As measured, SiC (α, along c) is found to have a linear thermal expansion coefficient of 4.7 10⁻⁶/K.
Fe (α, 673 to 873 K) was studied experimentally, and its linear thermal expansion coefficient equals 16.2 10⁻⁶/K.
As measured, MgAl2O4 (cubic, 293 to 1073 K) is found to have a linear thermal expansion coefficient of 8.6 10⁻⁶/K.
As measured, Pb (273 to 373 K) is found to have a linear thermal expansion coefficient of 28 10⁻⁶/K.
As measured, Zn (polycrystal, recommended, averaged from single-crystal data, 690 K) is found to have a linear thermal expansion coefficient of 34 10⁻⁶/K.
As measured, Ti5Si3 (298 to 1273 K) is found to have a linear thermal expansion coefficient of 10.5 10⁻⁶/K.
As measured, NiFe2O4 (trevorite, 298 K) is found to have a linear thermal expansion coefficient of 7.9 10⁻⁶/K.
As measured, Pb (553 K) is found to have a linear thermal expansion coefficient of 34.2 10⁻⁶/K.